Experimental results

Cs2SO4 (at 589 nm, middle principal value) | measured | refractive index 1.5644
K2Ce(NO3)5(H2O)2 (at 365 nm, greatest principal value) | measured | refractive index 1.6142
Y3Fe5O12 (at 1150 nm, garnet) | measured | refractive index 2.22
Na2SO4 (at 589 nm, monoclinic) | measured | refractive index 1.48
LiNbO3 (at 3390 nm, trigonal, along c) | measured | refractive index 2.073
BaPt(CN)4(H2O)4 (at 589 nm, monoclinic, least principal value) | measured | refractive index 1.6704
Cu (at 580 nm) | measured | refractive index 0.2805
ZrO2 (at 589 nm, baddeleyite, middle principal value) | measured | refractive index 2.19
CePO4(H2O) (at 589 nm, rhabdophane) | measured | refractive index 1.654
NaCl (Fm-3m, at 396.8 nm, rock salt, 293 K) | measured | refractive index 1.5684
Ni (film, at 2500 nm, indicative, varies with preparation) | measured | refractive index 4.042
CuSO4(H2O)7 (at 589 nm, boothite, greatest principal value) | measured | refractive index 1.49
KH2AsO4 (approximate, visible, in the basal plane) | measured | refractive index 1.57
MgAl2O4 (Fd-3m, at 589 nm, spinel, natural gemstone) | measured | refractive index 1.71
AsS (at 630 nm, realgar, greatest principal value, 298 K) | measured | refractive index 2.654
Na2Mg2Si2O7 (at 589 nm, least principal value) | measured | refractive index 1.641
K2Fe(SO4)2(H2O)6 (at 589 nm, monoclinic, least principal value) | measured | refractive index 1.476
RbF (long-wavelength limit, n infinity) | measured | refractive index 1.389
Cu2Cl(OH)3 (at 589 nm, atacamite, middle principal value) | measured | refractive index 1.861
NaNH2SO3 (at 589 nm, least principal value) | measured | refractive index 1.494
Pb5Fe2(VO4)2O4 (P21/m, at 589 nm, heyite, least principal value) | measured | refractive index 2.185
MgF2 (at 3000 nm, Kodak Irtran 1) | measured | refractive index 1.364
Ce(SO4)2(H2O)4 (orange form, least principal value) | measured | refractive index 1.64
KAlSi3O8 (at 687 nm, sanidine, least principal value) | measured | refractive index 1.5167
SiO2 (amorphous, film, CVD from SiCl2H2 + N2O at 900 C, contains chlorine) | measured | refractive index 1.46
CuBr (at 1064 nm, cubic) | measured | refractive index 2.011
C (Fd-3m, diamond, average index) | measured | refractive index 2.38
SiO2 (amorphous, at 589 nm, silica glass made at normal pressure) | measured | refractive index 1.458
NbSi2 (P6222, at 619.9 nm, C40, along c) | measured | refractive index 3.614
Ca3Mn1.5Al0.5(SiO4)2(OH)4 (I41/acd, at 589 nm, henritermierite, in the basal plane) | measured | refractive index 1.765
CaNb2O6 (at 589 nm, fersmite, natural mineral, about 6 wt% rare-earth oxides and 2 wt% TiO2, greatest principal value) | measured | refractive index 2.19
YAl3(BO3)4 (at 589.3 nm, Nd-doped (NYAB), along c) | measured | refractive index 1.7018